Experimental results

ZnSnN2 (amorphous, film, 6.5e+18 carriers per cm³, n-type, annealed at 400 °C, X-ray amorphous, nanocrystalline, Hall) by measurement -> electron mobility 3 cm²/(V s)
SnSe (orthorhombic distorted rock salt, 300 K) by measurement -> electron mobility 300 cm²/(V s)
SiC (P63mc, 4H, undoped, 298 K) by measurement -> electron mobility 1000 cm²/(V s)
Ga2S3 (P63mc, β, hexagonal) by measurement -> electron mobility 28 cm²/(V s)
C (Fd-3m, film, diamond, n-type, P-doped, about 5e19 cm-3 phosphorus, Hall) by measurement -> electron mobility 2 cm²/(V s)
GaAs (film, n-type, peak mobility, highest of MBE layers, 28 to 40 K) by measurement -> electron mobility 402000 cm²/(V s)
AlAs (300 K) by measurement -> electron mobility 294 cm²/(V s)
GaSb (polycrystal, 1.2e+16 carriers per cm³, n-type, Te-doped, highly compensated, 300 K) by measurement -> electron mobility 40 cm²/(V s)
Si (Fd-3m, diamond, low doping, 298 K) by measurement -> electron mobility 1350 cm²/(V s)
GaP0.3As0.7 (1.5e+17 carriers per cm³, epitaxial, n-type, Se, Te or Sn doped, 300 K) by measurement -> electron mobility 1500 cm²/(V s)
GaN (P63mc, wurtzite, 298 K) by measurement -> electron mobility 1250 cm²/(V s)
InP (F-43m, zincblende, semi-insulating, Fe about 1e15 cm-3, annealed at 900 C) by measurement -> electron mobility 4000 cm²/(V s)
Si0.82Ge0.18 (film, n-type, donors 1.36e19 cm-3, strained on Si, MBE, in-plane, 295 K) by measurement -> electron mobility 70 cm²/(V s)
InN (film, 4.8e+20 carriers per cm³, n-type, on sapphire) by measurement -> electron mobility 38 cm²/(V s)
Cd2SnO4 (film, 8.9e+20 carriers per cm³, n-type, sputtered and annealed) by measurement -> electron mobility 54 cm²/(V s)
InP (low-field) by measurement -> electron mobility 4750 cm²/(V s)
ZnO (film, 5.4e+20 carriers per cm³, B-doped, 4.6 at.%, Hall) by measurement -> electron mobility 58 cm²/(V s)
GaN (film, 2e+19 carriers per cm³, approximate, undoped n-type, MOCVD on sapphire without buffer layer, Hall) by measurement -> electron mobility 50 cm²/(V s)
Sr12Al14O33 (film, 1.4e+21 carriers per cm³, electron-doped by removal of cage oxygen, metallic film, Hall) by measurement -> electron mobility 1 cm²/(V s)
GaAs (1.7e+17 carriers per cm³, n-type, neutron transmutation doped, annealed at 800 C, Hall, 300 K) by measurement -> electron mobility 3970 cm²/(V s)
Si (lattice scattering mobility, 300 K) by measurement -> electron mobility 1450 cm²/(V s)
SiC (R3m, 15R, 300 K) by measurement -> electron mobility 500 cm²/(V s)
Cd0.9Zn0.1Te0.97Se0.03 (F-43m, zincblende, vertical Bridgman grown, drift) by measurement -> electron mobility 710 cm²/(V s)
Ba8Ga14Si31 (2.3e+21 carriers per cm³, type I clathrate, 298 K) by measurement -> electron mobility 6.1 cm²/(V s)
GaAs (film, 3.7e+14 carriers per cm³, n-type epilayer, MOVPE, 77 K) by measurement -> electron mobility 139000 cm²/(V s)
In2O3 (film, 2.1e+19 carriers per cm³, nanocrystalline film annealed in H2/N2, grain-boundary limited, Hall) by measurement -> electron mobility 5.2 cm²/(V s)
CdTe (cubic, -43m, undoped, 300 K) by measurement -> electron mobility 1050 cm²/(V s)
CuInSe2 (I-42d, film, 6e+17 carriers per cm³, chalcopyrite, n-type, epitaxial on GaAs, Se-deficient with InSe particulates, Hall) by measurement -> electron mobility 55 cm²/(V s)
Pb0.999In0.001Te0.999I0.001 (polycrystal, 7.6e+18 carriers per cm³, n-type, spark plasma sintered, Hall, 300 K) by measurement -> electron mobility 940 cm²/(V s)
Cd2SnO4 (film, 5e+20 carriers per cm³, sputtered, Hall) by measurement -> electron mobility 22 cm²/(V s)
GaSb (pulled, est. impurities 1e18 cm-3, 77 K) by measurement -> electron mobility 6000 cm²/(V s)
Ga0.47In0.53As (film, liquid-phase epitaxy, 300 K) by measurement -> electron mobility 13800 cm²/(V s)